Experimental results

Task: give the experimental result for V3B4 (orthorhombic).
Answer: unit cell a = 3.04 Å, b = 13.21 Å, c = 2.99 Å

Task: give the experimental result for Tl4Sn5S12 (triclinic).
Answer: unit cell a = 17.09 Å, b = 7.36 Å, c = 9.64 Å

Task: give the experimental result for Co9S8 (Fm-3m).
Answer: unit cell a = 9.93 Å

Q: What unit cell has been measured for Ti (ω)?
A: a = 4.62 Å, c = 2.81 Å.